AsI3 (R-3, BiI3 type) by measurement -> unit cell a = 7.208 Å
NiScBO4 (warwickite type) by measurement -> unit cell a = 9.415 Å, b = 3.173 Å, c = 9.461 Å
Ho2NiB10 (298 K) by measurement -> unit cell a = 5.545 Å, b = 11.086 Å, c = 4.139 Å
Co2C (orthorhombic) by measurement -> unit cell a = 2.897 Å, b = 4.447 Å, c = 4.371 Å
Fe0.875S (pyrrhotite 4C, trigonal, recovered after 8 or 30 GPa shock) by measurement -> unit cell a = 6.867 Å
Fe4N (perovskite) by measurement -> unit cell a = 3.795 Å
LiZrS2 (R-3m, powder, Ia (α-NaFeO2 type)) by measurement -> unit cell a = 3.603 Å, c = 18.75 Å
LiSbO3 by measurement -> unit cell a = 4.893 Å, b = 8.491 Å, c = 5.183 Å